composition, source, thermal conductivity [W/(m K)]
"Sb2Te3 (film, lattice part, in-plane of film, along in film plane, 316 K)", experimental, 4.06
"Na (approximate, 298 K)", experimental, 135